Band gap
- zirconium(II) iodide (ZrI2): 0.1 eV
- ZrIr2: 0 eV